## Zr4Al3 (hexagonal)
Measured results
unit cell: a = 5.424 Å, c = 5.405 Å

## Sr(Co0.5Os0.5)O3 (tetragonal perovskite)
Measured results
unit cell: a = 7.86 Å, c = 7.92 Å

## CoSi2Se4 (monoclinic)
Measured results
unit cell: a = 5.945 Å, b = 3.586 Å, c = 11.108 Å

## Fe2Si2O6 (ferrosilite (orthopyroxene))
Measured results
unit cell: a = 18.427 Å, b = 9.076 Å, c = 5.237 Å

## EuBaCo2O5.54 (polycrystal, layered perovskite, orthorhombic, solid state reaction)
Measured results
unit cell: a = 3.911 Å, c = 7.554 Å

## TiO2 (P42/mnm, rutile, 573 K)
Measured results
unit cell: a = 4.603 Å, c = 2.966 Å

## Ni(OH)2 (powder, β, battery-grade sample 2)
Measured results
unit cell: c = 4.602 Å

## Nb2N (hexagonal)
Measured results
unit cell: c = 4.964 Å

## La (P63/mmc, dhcp, along a)
Measured results
unit cell: a = 3.774 Å

## (UO2)(HSeO3)2(H2O)
Measured results
unit cell: a = 6.354 Å, b = 12.578 Å, c = 9.972 Å

## ScFe4Si2 (P42/mnm, ZrFe4Si2 type)
Measured results
unit cell: a = 6.947 Å, c = 3.796 Å

## MgPb2TeO6 (cubic, 350 K)
Measured results
unit cell: a = 7.998 Å

## Mo2NiB2 (W2CoB2 type)
Measured results
unit cell: a = 7.075 Å, b = 4.557 Å, c = 3.179 Å

## NaClO4 (oC24)
Measured results
unit cell: a = 6.49 Å

## InSI (tetragonal)
Measured results
unit cell: a = 18.28 Å, c = 9.96 Å

## PrYb3S6 (monoclinic, unique axis c (gamma angle given))
Measured results
unit cell: a = 10.84 Å, b = 11.14 Å, c = 3.92 Å